Reported measurements

Task: give the experimental result for CsNiCl3 (P63/mmc, hexagonal).
Answer: magnetic order antiferromagnetic

Task: give the experimental result for CeS (Fm-3m, NaCl type).
Answer: magnetic order antiferromagnetic

Q: What magnetic order has been measured for CeMnO3 (orthorhombic perovskite)?
A: antiferromagnetic.

Q: What magnetic order has been measured for Fe3Si4O10(OH)2 (minnesotaite, planar antiferromagnet)?
A: antiferromagnetic.

Q: What magnetic order has been measured for CeNi8CuGe4?
A: antiferromagnetic.

Task: give the experimental result for CrI3 (atomically thin two-dimensional layers).
Answer: magnetic order ferromagnetic

Task: give the experimental result for Gd2CuO4 (T').
Answer: magnetic order antiferromagnetic

Q: What magnetic order has been measured for CsMnBr3 (120 degree triangular structure, moments in ab plane)?
A: antiferromagnetic.

Q: What magnetic order has been measured for LuCrO3 (canted, weak ferromagnetic moment along a)?
A: antiferromagnetic.

Task: give the experimental result for NdMnO3 (Pnma, orthorhombic).
Answer: magnetic order antiferromagnetic

Q: What magnetic order has been measured for Fe (Fm-3m, film, fcc, (001) film on Cu3Au(001))?
A: ferromagnetic.

Q: What magnetic order has been measured for MnNiSi (powder, orthorhombic Co2P type)?
A: ferromagnetic.

Q: What magnetic order has been measured for FePt (superlattice (ordered))?
A: ferromagnetic.

Q: What magnetic order has been measured for Ru0.12Rh0.08Mn0.8 (film)?
A: antiferromagnetic.

Task: give the experimental result for CrI3 (A-type, even-layer thin flakes).
Answer: magnetic order antiferromagnetic

Task: give the experimental result for UCu0.9Sb2.
Answer: magnetic order ferromagnetic

Task: give the experimental result for TmTiO3 (Pnma).
Answer: magnetic order ferrimagnetic

Task: give the experimental result for Li4FeSbO6 (quasi-2D order, zero field).
Answer: magnetic order antiferromagnetic

Q: What magnetic order has been measured for Fe1.4Ti0.6O3 (ilmenohematite)?
A: ferrimagnetic.

Q: What magnetic order has been measured for Ga0.92Mn0.08As (ZnSe type)?
A: ferromagnetic.

Q: What magnetic order has been measured for KV3(SO4)2(OH)6 (jarosite, antiferromagnetic stacking of kagome layers)?
A: antiferromagnetic.

Task: give the experimental result for SmFeO3 (orthorhombic orthoferrite, canted, weak net moment along a, 298 K).
Answer: magnetic order antiferromagnetic

Q: What magnetic order has been measured for Fe2.25Ni0.75P?
A: ferromagnetic.

Q: What magnetic order has been measured for LaFeO3 (canted, with weak ferromagnetism)?
A: antiferromagnetic.

Q: What magnetic order has been measured for Tm6Mn23?
A: ferrimagnetic.

Task: give the experimental result for CoCl2(H2O)2 (C2/m, monoclinic).
Answer: magnetic order antiferromagnetic

Task: give the experimental result for MnF3 (monoclinic).
Answer: magnetic order antiferromagnetic

Q: What magnetic order has been measured for NiF2 (canted spins in (001) plane, sublattices not fully compensated)?
A: antiferromagnetic.

Task: give the experimental result for FeO (Fm-3m, NaCl structure, never exactly stoichiometric).
Answer: magnetic order antiferromagnetic

Task: give the experimental result for CrF3 (distorted ReO3 type, G type, parasitic ferromagnetism).
Answer: magnetic order antiferromagnetic

Q: What magnetic order has been measured for FeRh (Pm-3m, B2 (CsCl))?
A: antiferromagnetic.

Q: What magnetic order has been measured for MnSe2 (Pa-3, pyrite, mixture of AF1 and AF3 ordering)?
A: antiferromagnetic.